Li (298 K) by measurement -> resistivity 9.1 μΩ cm
Cs3Cu8Te10 (p-type metallic, 298 K) by measurement -> resistivity 1100 μΩ cm
Pd (Fm-3m, fcc (A1), 293 K) by measurement -> resistivity 11 μΩ cm
Rh (293 K) by measurement -> resistivity 4.5 μΩ cm
Ir (Fm-3m, fcc, 293 K) by measurement -> resistivity 5.1 μΩ cm
VSi2 (high-purity bulk) by measurement -> resistivity 50 μΩ cm
Cu (hard-drawn, 293 K) by measurement -> resistivity 1.8 μΩ cm
Cu (Fm-3m, fcc, 293 K) by measurement -> resistivity 1.8 μΩ cm
Mg (P63/mmc, hcp, in the basal plane, 293 K) by measurement -> resistivity 4.5 μΩ cm
W (500 K) by measurement -> resistivity 10 μΩ cm
W (2673 K) by measurement -> resistivity 81 μΩ cm
Ag (ideal, residual resistivity subtracted, 295 K) by measurement -> resistivity 1.6 μΩ cm
Cu0.983Au0.017 (alloy, composition converted from wt%, 300 K) by measurement -> resistivity 2.6 μΩ cm
K (conductivity, 323 K) by measurement -> resistivity 8.6 μΩ cm
WSi2 (film, approximate value) by measurement -> resistivity 30 μΩ cm
Li (Im-3m, bcc, residual resistivity subtracted, 295 K) by measurement -> resistivity 9.3 μΩ cm
Ni (350 K) by measurement -> resistivity 9.3 μΩ cm
Cs (293 K) by measurement -> resistivity 20 μΩ cm
Al (conductivity, 298 K) by measurement -> resistivity 2.6 μΩ cm
Pd (Fm-3m, fcc, 273 K) by measurement -> resistivity 9.9 μΩ cm
NiSi (bulk material, depends strongly on preparation) by measurement -> resistivity 30 μΩ cm
Cu0.508Au0.492 (25 wt% Cu, 273 K) by measurement -> resistivity 14 μΩ cm
Zr (P63/mmc, polycrystal, hcp, commercially pure grade 702, may contain Hf, 293 K) by measurement -> resistivity 40 μΩ cm
GdBa2Cu3O7 (film, c-axis film on YSZ-buffered sapphire, in the basal plane, 100 K) by measurement -> resistivity 66 μΩ cm